Experiment gives ZrO2 (tetragonal, mean) a linear thermal expansion coefficient of 12 10⁻⁶/K.

Experiment gives U (along c, 298 to 923 K) a linear thermal expansion coefficient of 34.2 10⁻⁶/K.

Experiment gives Si3N4 (ceramic, β, hot pressed, 273 to 1273 K) a linear thermal expansion coefficient of 2.6 10⁻⁶/K.

Experiments find that Sn19.3Cu1.7Zn3P19.9I8 (type I clathrate, approximate value, 298 K) has a linear thermal expansion coefficient of 11 10⁻⁶/K.

Experiments find that Cd (hcp, in the basal plane, 273 to 373 K) has a linear thermal expansion coefficient of 17 10⁻⁶/K.

Experiments find that Al2O3 (R-3c, α (corundum), along c, 273 to 800 K) has a linear thermal expansion coefficient of 7.96 10⁻⁶/K.

Experiment gives WC (polycrystal, 300 to 1000 K) a linear thermal expansion coefficient of 4.4 10⁻⁶/K.

Experiment gives Fe2Si2O6 (orthoferrosilite, mean from room temperature, along a) a linear thermal expansion coefficient of 11.2 10⁻⁶/K.

Experiments find that Sb (mean from 0 °C, in the basal plane, 273.15 to 323.15 K) has a linear thermal expansion coefficient of 8 10⁻⁶/K.

Experiments find that Nb (wire) has a linear thermal expansion coefficient of 8.1 10⁻⁶/K.

Experiments find that Nb2O5 has a linear thermal expansion coefficient of 1.76 10⁻⁶/K.

Experiments find that Nb0.99Zr0.01 (well-annealed alloy, provisional values, 600 K) has a linear thermal expansion coefficient of 7.8 10⁻⁶/K.

Experiments find that Tl (α (hexagonal)) has a linear thermal expansion coefficient of 28 10⁻⁶/K.

Experiment gives ZrMgW3O12 (ceramic, orthorhombic, after complete release of crystal water, 440 to 975 K) a linear thermal expansion coefficient of -1.15 10⁻⁶/K.

Experiments find that CeO2 (Fm-3m, powder, fluorite) has a linear thermal expansion coefficient of 12.6 10⁻⁶/K.

Experiment gives Al (82 to 289 K) a linear thermal expansion coefficient of 18.35 10⁻⁶/K.

Experiments find that MoSi2 (ceramic, 298 to 1773 K) has a linear thermal expansion coefficient of 8.8 10⁻⁶/K.

Experiments find that Nb2AlC (polycrystal, 211 MAX phase) has a linear thermal expansion coefficient of 7.5 10⁻⁶/K.

Experiments find that Sc (along c, 300 K) has a linear thermal expansion coefficient of 15.1 10⁻⁶/K.

Experiments find that Ru (along a, 800 K) has a linear thermal expansion coefficient of 7.5 10⁻⁶/K.

Experiments find that NiO (Fm-3m, NaCl type, mean coefficient on heating, labelled alpha-1000) has a linear thermal expansion coefficient of 16.7 10⁻⁶/K.

Experiment gives Si (substrate) a linear thermal expansion coefficient of 2.6 10⁻⁶/K.

Experiment gives LiCl (crystallites supported on Dy2O3/MgO catalyst, from shift of d-values below melting) a linear thermal expansion coefficient of 44.8 10⁻⁶/K.

Experiment gives Y2Mo3O12 (10 mol% Ce3+ doped, free of crystal water) a linear thermal expansion coefficient of 3.53 10⁻⁶/K.